Experiments find that LiAlB2O5 (C2/c, powder, shortest of four, for Al-O) has a bond length of 1.717 Å. Experiment gives NaI (Fm-3m, rocksalt, for Na-I) a bond length of 3.215 Å. Experiment gives LaBaNiO4 (K2NiF4 type, average Ni-O distance in the octahedron, for Ni-O) a bond length of 2.03 Å. Experiments find that Zn (hcp, for Zn-Zn) has a bond length of 2.665 Å. Experiments find that Cd2Bi2O4Br2 (for Cd-O) has a bond length of 2.28 Å. Experiments find that Mg0.76Fe1.24SiO4 (Pnma, olivine, mean over SiO4 tetrahedron, for Si-O, 297 K) has a bond length of 1.629 Å. Experiments find that PdP2 (C2/c, PdP2 type, two of four bonds, for Pd-P, 298 K) has a bond length of 2.335 Å. Experiment gives Pr2O3 (A-type hexagonal, shortest of several Pr-O distances, seven-coordinated, for Pr-O) a bond length of 2.32 Å. Experiments find that PdP2 (C2/c, monoclinic, longer of two distances, for Pd-P) has a bond length of 2.341 Å. Experiments find that Hf (α, hcp, for Hf-Hf, 297 K) has a bond length of 3.1273 Å. Experiment gives Sb2O4 (β, shortest Sb(III)-O distance, for Sb-O) a bond length of 2.032 Å. Experiment gives CuCrO2 (R-3m, delafossite, for Cu-O) a bond length of 1.8455 Å. Experiment gives Ca(H2PO2)2 (C2/c, shorter of two P-O distances, for P-O) a bond length of 1.49 Å. Experiments find that KMg3(Si3Al)O10F2 (1M mica, mean over O and F, octahedral M2 site, for Mg-O) has a bond length of 2.064 Å. Experiment gives Ba4OCl6 (P63mc, Ba(1) site, for Ba-O) a bond length of 2.49 Å. Experiments find that KFe(MoO4)2 (P-3c1, for Mo-O) has a bond length of 1.67 Å. Experiment gives Ne (Fm-3m, fcc, for Ne-Ne, 20 K) a bond length of 3.2 Å. Experiment gives CsH3(SeO4)2 (Se-OH bond, HSeO4 unit, for Se-O) a bond length of 1.695 Å. Experiments find that Xe (Fm-3m, fcc, extrapolated to 0 K and zero pressure, for Xe-Xe, 0 K) has a bond length of 4.35 Å. Experiments find that LaPtSi (I41md, LaPtSi type, for Pt-Si) has a bond length of 2.41 Å. Experiments find that Rb2Pt(CN)4Cl0.27(H2O)3 (powder, monoclinic, for Pt-Pt) has a bond length of 2.88 Å. Experiment gives Tb (for Tb-Tb, 298 K) a bond length of 3.52 Å. Experiment gives Ni2P2O7 (P21/c, δ, mean over six-coordinated metal site, metastable phase, for Ni-O, 298 K) a bond length of 2.1 Å. Experiment gives AgZnF3 (perovskite, for Ag-F) a bond length of 2.81 Å.